When FeCl2(H2O)2 (298 K) is measured, the formation enthalpy is -955 kJ/mol.
When NH4NO3 (solid, 298 K) is measured, the formation enthalpy is -365.1 kJ/mol.
When LiBH4 is measured, the formation enthalpy is -194.2 kJ/mol.
Researchers measured Ag2F (P-3m1, anti-CdI2 type, 298 K) and found that its formation enthalpy is -210.7 kJ/mol.
When HgCl2 (orthorhombic, 298.15 K) is measured, the formation enthalpy is -229.2 kJ/mol.
When Co3O4 (298 K) is measured, the formation enthalpy is -866.7 kJ/mol.
Researchers measured U3O7 (298 K) and found that its formation enthalpy is -3427.1 kJ/mol.
Researchers measured BiBr3 and found that its formation enthalpy is -259 kJ/mol.
When P4S9 (298 K) is measured, the formation enthalpy is -292.1 kJ/mol.
Researchers measured CrCl2 (orthorhombic, 298 K) and found that its formation enthalpy is -395.4 kJ/mol.
When UO2(NO3)2(H2O)6 (orthorhombic, 298 K) is measured, the formation enthalpy is -3177 kJ/mol.
When CaF2 (α, 298 K) is measured, the formation enthalpy is -1220.2 kJ/mol.
When ZnO (zincite, 298 K) is measured, the formation enthalpy is -348 kJ/mol.
When Na2SeO3(H2O)5 (298 K) is measured, the formation enthalpy is -2404 kJ/mol.
Researchers measured Mn11Si19 (298 K) and found that its formation enthalpy is -1080 kJ/mol.
Researchers measured Mg3P2 (298 K) and found that its formation enthalpy is -464.42 kJ/mol.